## ZrS2 (P-3m1, CdI2 type)
Experimental results
unit cell: a = 3.68 Å, c = 5.85 Å